Reported measurements

Measurements on KFeCl3 (for Fe, 300 K) yield a quadrupole splitting of 2.4 mm/s.
Measurements on FeSiO3 (minor component of multiphase Ni0.25Fe0.75Si2 sample, for Fe, 298 K) yield a quadrupole splitting of 2.3 mm/s.
By experiment, one obtains for Mg0.13Fe0.87SiO3 (Pbca, orthopyroxene, M1 site, for Fe, 295 K) a quadrupole splitting of 2.5 mm/s.
Measurements on ZnFe2O4 (Fd-3m, spinel, Fe3+ on B site, for Fe) yield a quadrupole splitting of 0.36 mm/s.
By experiment, one obtains for K2Na5Fe15(PO4)12(OH)2 (arrojadite, Fe2+, M4,7 site, 6% area, natural mineral, for Fe, 298 K) a quadrupole splitting of 1.1 mm/s.
By experiment, one obtains for Fe0.900N0.100 (austenite (fcc), 2.7 mass% N, for Fe) a quadrupole splitting of 0.25 mm/s.
By experiment, one obtains for Ni0.4Zn0.6Fe2O4 (Fd-3m, spinel, paramagnetic doublet, 10% of spectral area, for Fe) a quadrupole splitting of 1.4 mm/s.
Measurements on Nd2Fe17N2.6 (6c site, eQVzz/2, for Fe, 85 K) yield a quadrupole splitting of 0.38 mm/s.
By experiment, one obtains for K2NpO4 (for Np, 4.2 K) a quadrupole splitting of 18 mm/s.
By experiment, one obtains for FeGe (C2/m, monoclinic (CoGe type), 2a site, printed negative, for Fe, 20 K) a quadrupole splitting of 0.03 mm/s.
Measurements on MnFe2(PO4)2(OH)2(H2O)6 (manganostrunzite, Fe3+ in O2(OH2)4 site, for Fe, 298 K) yield a quadrupole splitting of 0.61 mm/s.
By experiment, one obtains for FeSbO4 (powder, for Fe, 298 K) a quadrupole splitting of 0.72 mm/s.
By experiment, one obtains for FeO(OH) (powder, akaganeite (β), doublet D1, Cl-containing, undoped, no urea, for Fe, 298 K) a quadrupole splitting of 0.54 mm/s.
By experiment, one obtains for FeOOH (γ, for Fe, 298 K) a quadrupole splitting of 0.53 mm/s.
Measurements on (Y0.70Ca0.30)Sr2Cu2.78Fe0.01(PO4)0.21O6.16 (Pmmm, polycrystal, species F, fivefold pyramidal Cu(2) site, for Fe, 298 K) yield a quadrupole splitting of 0.54 mm/s.
By experiment, one obtains for K2FeCl5(H2O) (for Fe, 298 K) a quadrupole splitting of 0.21 mm/s.
Measurements on YbFe6Ge6 (P6/mmm, YCo6Ge6 type, 170Yb, quoted as eQVzz, for Yb, 5 K) yield a quadrupole splitting of 9.6 mm/s.
By experiment, one obtains for CaLaBa(Cu0.99Fe0.01)3O7 (P4/mmm, polycrystal, tetragonal, species E', new after aging 12 years, for Fe, 298 K) a quadrupole splitting of 0.3 mm/s.
Measurements on FeNb0.8W0.2O4 (Fe2+ doublet, for Fe, 77 K) yield a quadrupole splitting of 2.6 mm/s.
By experiment, one obtains for FeCl3(H2O)6 (for Fe, 298 K) a quadrupole splitting of 0.97 mm/s.
Measurements on FeNi2S4 (thiospinel, octahedral Fe2+, for Fe, 298 K) yield a quadrupole splitting of 0.54 mm/s.
Measurements on LiFeSnO4 (Pnma, powder, high-temperature ramsdellite form, for Sn, 295 K) yield a quadrupole splitting of 0.45 mm/s.
Measurements on SnO (amorphous, film, SnO component of as-deposited film, 3.0% oxygen, for Sn, 295 K) yield a quadrupole splitting of 1.9 mm/s.
Measurements on Fe3O4 (Fd-3m, magnetite, 491 kOe sextet, stoichiometric, for Fe, 298 K) yield a quadrupole splitting of 0.12 mm/s.
Measurements on Cu8.9Ag2Fe1.1Sb4S12.8 (tetrahedrite, tetrahedral Fe2+, for Fe, 298 K) yield a quadrupole splitting of 2.3 mm/s.
By experiment, one obtains for ErFe4B (6i site, for Fe, 77 K) a quadrupole splitting of 0.03 mm/s.
Measurements on XeO2F(SbF6) (for Xe) yield a quadrupole splitting of 14 mm/s.
Measurements on Te (for Te, 86 K) yield a quadrupole splitting of 7.4 mm/s.
Measurements on BiFeO3 (rhombohedrally distorted perovskite, octahedral site 1 of two-sextet fit, for Fe, 298 K) yield a quadrupole splitting of 0.4 mm/s.
Measurements on Os (189Os 69.6 keV transition, given as e2qQ/4 of the 3/2 ground state, for Os) yield a quadrupole splitting of 0.77 mm/s.
By experiment, one obtains for Cu5FeS4 (bornite, for Fe, 300 K) a quadrupole splitting of 0.16 mm/s.
Measurements on Cu0.5Co0.5Fe2O4 (powder, spinel, B site, magnetic sextet, for Fe, 298 K) yield a quadrupole splitting of 0.061 mm/s.